Experimental results

Experiment gives PbTe (Fm-3m, rock-salt, transverse) a hole mass of 0.022 m_e.

Experiments find that Ge (magnetic field along [110], light holes) has a hole mass of 0.044 m_e.

Experiments find that Mg2Si (Fm-3m, antifluorite) has a hole mass of 0.9 m_e.

Experiment gives Ge (split-off band, band curvature mass, 298 K) a hole mass of 0.08 m_e.

Experiments find that In0.53Ga0.47As (heavy holes) has a hole mass of 0.51 m_e.

Experiments find that PbSe (band curvature mass, single valley, longitudinal, 298 K) has a hole mass of 0.095 m_e.

Experiment gives CdTe (magnetic field along <111>, mass in plane normal to field, heavy holes) a hole mass of 0.84 m_e.

Experiments find that GaAs (F-43m, zincblende, light holes, 300 K) has a hole mass of 0.074 m_e.